Values from experiment

By experiment, one obtains for Y (from specific heat at T near half the Debye temperature, calorimetric) a Debye temperature of 230 K.